The band gap in thallium monosulfide amounts to approximately 0.9 eV. What is the band gap of K4GeP4S12? It is approximately 3.0 eV. The conduction band of Cu3HoS3 lies approximately 1.65 eV above its valence band. K2Au4CdS4 is a semiconductor. Its band gap is 2.79 eV.